Values from experiment

Experiment gives NaSr2Nb5O15 (tungsten bronze type) a spontaneous polarisation of 29 μC/cm².
Experiment gives Bi2FeMnO6 (saturated polarisation, 150 K) a spontaneous polarisation of 30 μC/cm².
Experiments find that LiNbO3 (trigonal, 5 mol% MgO-doped) has a spontaneous polarisation of 80 μC/cm².
Experiments find that KH2PO4 (96 K) has a spontaneous polarisation of 5 μC/cm².
Experiment gives Bi4Ti3O12 (along c) a spontaneous polarisation of 4 μC/cm².
Experiment gives RbH3(SeO3)2 (improper ferroelectric) a spontaneous polarisation of 0.013 μC/cm².
Experiments find that KH2PO4 (Fdd2, orthorhombic, 100 K) has a spontaneous polarisation of 5 μC/cm².
Experiment gives Ba5.3Na0.7Nb8.7Ti1.3O30 (along c, 298 K) a spontaneous polarisation of 26 μC/cm².
Experiments find that KH2PO4 (maximum, far below Curie point) has a spontaneous polarisation of 4.95 μC/cm².
Experiments find that Pb(Mg0.33Nb0.67)O3 (103 K) has a spontaneous polarisation of 24 μC/cm².
Experiment gives BaTiO3 (tetragonal perovskite, well below cubic-tetragonal transition) a spontaneous polarisation of 24 μC/cm².
Experiment gives Na0.47Bi0.47Ba0.06TiO3 (film, approximate value, film on Pt/TiO2/SiO2/Si, remnant polarization about 10 uC/cm2) a spontaneous polarisation of 30 μC/cm².